Values from experiment

In the laboratory, GaAs (intrinsic (undoped), 300 K) shows a hole mobility of 400 cm²/(V s). In the laboratory, Ga2O3 (amorphous, film, 1.3e+14 carriers per cm³, Cu-doped, p-type, sample 1, Hall) shows a hole mobility of 0.624 cm²/(V s). In the laboratory, ZnSe (film, p-type, N-doped, 2.20e17 cm-3 holes at 293 K, Hall, 77 K) shows a hole mobility of 147.1 cm²/(V s). According to lab measurements, Ge (pure, 298 K) has a hole mobility of 1800 cm²/(V s). In the laboratory, ZnSe (film, p-type, N-doped epilayer, hole density 2.15e17 cm-3 at 293 K, Hall, 77 K) shows a hole mobility of 220.5 cm²/(V s). According to lab measurements, GaAs (film, 4e+14 carriers per cm³, p-type, undoped epitaxial layer, 77 K) has a hole mobility of 6820 cm²/(V s). According to lab measurements, FeSi2 (ceramic, low-temperature semiconducting phase, Mn-doped p-type, sintered, Hall, 298 K) has a hole mobility of 8 cm²/(V s). In the laboratory, ZnO (film, 5.2e+16 carriers per cm³, p-type, Na-doped, on r-plane sapphire) shows a hole mobility of 1.41 cm²/(V s). In the laboratory, GaSb (film, 6e+16 carriers per cm³, undoped p-type, plasma-assisted epitaxy on GaAs, Hall) shows a hole mobility of 750 cm²/(V s). According to lab measurements, GaSb (F-43m, zincblende, high purity, 300 K) has a hole mobility of 1000 cm²/(V s). In the laboratory, GaN (film, p-type, Mg-doped, acceptor concentration 2e19 cm-3, Hall, 300 K) shows a hole mobility of 15 cm²/(V s). According to lab measurements, GaAs (near-intrinsic impurity level, 400 K) has a hole mobility of 150 cm²/(V s). In the laboratory, GaSb (largest measured, nearly pure, 300 K) shows a hole mobility of 1400 cm²/(V s). According to lab measurements, C (Fd-3m, film, 1e+16 carriers per cm³, diamond, B-implanted and annealed, highly oriented film, 293 K) has a hole mobility of 80 cm²/(V s). According to lab measurements, LaCuOSe (P4/nmm, film, 2e+20 carriers per cm³, epitaxial film, Mg-doped, 298 K) has a hole mobility of 4 cm²/(V s). In the laboratory, B (R-3m, α-rhombohedral) shows a hole mobility of 120 cm²/(V s).